Values from experiment

NiO by measurement -> melting point 1980 °C
GeO2 (quartz) by measurement -> melting point 1120 °C
Au (freezing point, temperature-scale fixed point) by measurement -> melting point 1060 °C
InP by measurement -> melting point 1060 °C
H3PO2 (purified by fractional crystallisation, dried over P2O5) by measurement -> melting point 26 °C
BaBr2 (orthorhombic) by measurement -> melting point 857 °C
AgMg (body-centred cubic) by measurement -> melting point 840 °C
W2C (approximate) by measurement -> melting point 2860 °C
TaCl5 by measurement -> melting point 217 °C
TiC by measurement -> melting point 3170 °C
F2O2 (solid) by measurement -> melting point -163 °C
Na0.5K0.5Cl (melting point minimum of solid solution series) by measurement -> melting point 655 °C